Experimental results

[measured] ErFe10.8Ti1.2 (I4/mmm, ThMn12 type): Curie temperature = 500 K